Laboratory data

- SiC (P63mc, 6H, acceptor, for Ga): defect level above the valence band (lab-measured) 0.33 eV
- SiC (P63mc, 6H, donor, D0/D+, for V): defect level above the valence band (lab-measured) 1.6 eV
- C (diamond, acceptor, for B): defect level above the valence band (lab-measured) 0.35 eV
- Si (at the Si-SiO2 interface, upper interface-state density peak, for dangling bond (P_b center)): defect level above the valence band (lab-measured) 0.8 eV
- Si (double donor, 2+/+, for vacancy): defect level above the valence band (lab-measured) 0.13 eV
- Si (acceptor, first of two levels, for Zn): defect level above the valence band (lab-measured) 0.31 eV
- GaAs (shallow acceptor, for Be): defect level above the valence band (lab-measured) 0.028 eV